Experimental results

formula & method & elastic constant C12 [GPa] \\
\hline
TiC (298 K) & experiment & 98 \\
Al2O3 (900 K) & experiment & 167.06 \\
MgAl2O4 (Fd-3m, spinel, adiabatic, synthetic crystal, 298 K) & experiment & 159.79 \\
In (300 K) & experiment & 40.06 \\
Y2O3 (cubic) & experiment & 112 \\
Cd (P63/mmc, hcp, adiabatic, 300 K) & experiment & 39.72 \\
CsCl (Pm-3m, CsCl type, 298 K) & experiment & 8.82 \\
TiO2 (P42/mnm, rutile, 373 K) & experiment & 173.4 \\
Bi (301 K) & experiment & 24.7 \\
InSe & experiment & 27 \\
Ir (Fm-3m, fcc) & experiment & 249 \\
CuZn (bcc, ordered) & experiment & 109.7 \\